Experimental results

compound, source, density [g/cm³]
"ZrSiO4 (zircon, specific gravity, rounded)", measured, 4.7
"ZrO2 (ceramic, given as specific gravity)", measured, 5.9